Measured properties

| formula | linear thermal expansion coefficient [10⁻⁶/K], measured |
|---|---|
| V8C7 (ordered cubic, ordered, at order-disorder transition, 1413 K) | 6.2 |
| FeCr2O4 (chromite, 373 to 1273 K) | 6.1 |
| Mg (P63/mmc, hcp (A3), mean, 293 to 573 K) | 28 |
| Ir (90 to 292 K) | 5.7 |
| Pd3Sn (700 K) | 14 |
| TaC (fcc) | 6.6 |
| Pd (mean, mostly over 0-100 C) | 11 |
| SiO2 (amorphous, film, thermal oxide) | 0.4 |